Rb0.8K0.95Pt(CN)4(H2O)1.5 (monoclinic) was studied experimentally, and its unit cell equals a = 10.42 Å, b = 32.95 Å, c = 11.67 Å.

Zn5(OH)8Cl2(H2O) (R-3m, simonkolleite) was studied experimentally, and its unit cell equals a = 6.334 Å, c = 23.58 Å.